Cu2O (cuprite, 298.15 K) | lab-measured | standard entropy 92.4 J/(mol K)
PH4Br (298 K) | lab-measured | standard entropy 110 J/(mol K)
AlO(OH) (boehmite, 298 K) | lab-measured | standard entropy 37.19 J/(mol K)
GeSe (orthorhombic, 298 K) | lab-measured | standard entropy 78.2 J/(mol K)
Fe (bcc, 298 K) | lab-measured | standard entropy 27.2 J/(mol K)
LiAlO2 (P41212, γ, 298.15 K) | lab-measured | standard entropy 53.31 J/(mol K)
Gd2O3 (monoclinic) | lab-measured | standard entropy 151 J/(mol K)
ZnTiO3 (298 K) | lab-measured | standard entropy 95 J/(mol K)
Tm (P63/mmc, hcp, 298 K) | lab-measured | standard entropy 72.5 J/(mol K)
Na2SO3 (298 K) | lab-measured | standard entropy 146 J/(mol K)
MnMoO4 (298 K) | lab-measured | standard entropy 136 J/(mol K)
YbCl3(H2O)6 (monoclinic) | lab-measured | standard entropy 383 J/(mol K)